Measured properties

## (ZrO)2P2O7 (293 to 1273 K)
Measured results
linear thermal expansion coefficient: 1 10⁻⁶/K

## Co (hcp, 293 K)
Measured results
linear thermal expansion coefficient: 12.3 10⁻⁶/K

## NiO (2073 K)
Measured results
linear thermal expansion coefficient: 16.3 10⁻⁶/K

## MgF2 (ceramic, 293 to 573 K)
Measured results
linear thermal expansion coefficient: 10.7 10⁻⁶/K

## Al2O3 (293 to 1273 K)
Measured results
linear thermal expansion coefficient: 8.1 10⁻⁶/K

## Sn
Measured results
linear thermal expansion coefficient: 26 10⁻⁶/K

## Sb (mean from 0 °C, along c, 273.15 to 373.15 K)
Measured results
linear thermal expansion coefficient: 17.5 10⁻⁶/K

## Si (Fd-3m, A4, 298 K)
Measured results
linear thermal expansion coefficient: 2.53 10⁻⁶/K

## ZnS (hexagonal, along c)
Measured results
linear thermal expansion coefficient: 4.6 10⁻⁶/K

## Ti (polycrystal, commercially pure, wrought, 293 to 813 K)
Measured results
linear thermal expansion coefficient: 9.7 10⁻⁶/K

## BeO (ceramic, ceramic of 2.80 g/cm3, 298 to 573 K)
Measured results
linear thermal expansion coefficient: 6.8 10⁻⁶/K

## ZrB2 (along c)
Measured results
linear thermal expansion coefficient: 6.7 10⁻⁶/K